Reported measurements

Q: What formation enthalpy has been measured for Ag2ZnGeS4 (from equilibrium with GeS, Ge and ZnS, extrapolated from about 500 K, 298.15 K)?
A: -448.9 kJ/mol.

Task: give the experimental result for CuCl2(H2O)2 (298.15 K).
Answer: formation enthalpy -818.3 kJ/mol

Q: What formation enthalpy has been measured for RuSi (298 K)?
A: -84.5 kJ/mol.

Q: What formation enthalpy has been measured for MgS (298 K)?
A: -347 kJ/mol.

Q: What formation enthalpy has been measured for YH3 (hexagonal, 298 K)?
A: -265.7 kJ/mol.

Task: give the experimental result for ZrN (Fm-3m, B1).
Answer: formation enthalpy -365.5 kJ/mol

Task: give the experimental result for Fe2O3 (298.15 K).
Answer: formation enthalpy -824.25 kJ/mol

Q: What formation enthalpy has been measured for Ca3MgSi2O8 (merwinite, 298 K)?
A: -4567.7 kJ/mol.

Q: What formation enthalpy has been measured for Na2SiO3 (298 K)?
A: -1526 kJ/mol.

Q: What formation enthalpy has been measured for MgSiO3 (majorite, 298 K)?
A: -1516 kJ/mol.

Q: What formation enthalpy has been measured for CeO2 (fluorite, 298 K)?
A: -1089 kJ/mol.

Task: give the experimental result for BaMnO4 (298 K).
Answer: formation enthalpy -1225.9 kJ/mol

Task: give the experimental result for Cs2U2O7 (recalculated with revised auxiliary data, 298.15 K).
Answer: formation enthalpy -3220.1 kJ/mol

Task: give the experimental result for Sr(OH)2(H2O)8 (298 K).
Answer: formation enthalpy -3352.2 kJ/mol

Q: What formation enthalpy has been measured for HfN (298.15 K)?
A: -373.6 kJ/mol.

Q: What formation enthalpy has been measured for N2H5ClO4 (solid)?
A: -177.8 kJ/mol.

Task: give the experimental result for Yb2(SeO3)3 (298 K).
Answer: formation enthalpy -2780 kJ/mol

Q: What formation enthalpy has been measured for AlF3(H2O)3 (298 K)?
A: -2296 kJ/mol.

Q: What formation enthalpy has been measured for MoH0.5 (298 K)?
A: 2.5 kJ/mol.

Task: give the experimental result for HBO2 (I, 298 K).
Answer: formation enthalpy -805.79 kJ/mol

Q: What formation enthalpy has been measured for NaOH?
A: -431.6 kJ/mol.

Q: What formation enthalpy has been measured for Mg3Si4O10(OH)2 (talc, 298.15 K)?
A: -5897.4 kJ/mol.

Task: give the experimental result for ZnS (F-43m, sphalerite).
Answer: formation enthalpy -205 kJ/mol

Task: give the experimental result for Na6U7O24 (powder, 298.15 K).
Answer: formation enthalpy -10842 kJ/mol

Q: What formation enthalpy has been measured for Fe3O4 (Fd-3m, magnetite, 298.15 K)?
A: -1115.7 kJ/mol.

Q: What formation enthalpy has been measured for TaCl5?
A: -856 kJ/mol.

Task: give the experimental result for Fe4N (298 K).
Answer: formation enthalpy -10.5 kJ/mol

Q: What formation enthalpy has been measured for UO3 (α, 298.15 K)?
A: -1212.4 kJ/mol.

Q: What formation enthalpy has been measured for BiOCl?
A: -367.2 kJ/mol.

Task: give the experimental result for Hg(CN)2 (tetragonal).
Answer: formation enthalpy 269 kJ/mol

Q: What formation enthalpy has been measured for SiC (298 K)?
A: -73.2 kJ/mol.

Task: give the experimental result for Li2TiO3 (A, 298 K).
Answer: formation enthalpy -1670.7 kJ/mol